## InAs0.25Sb0.75 (polycrystal, TO2 of two modes, 300 K)
Measured results
zone-centre TO phonon: 23 meV

## Ga0.6In0.4As (film, GaAs-like mode, 300 K)
Measured results
zone-centre TO phonon: 32 meV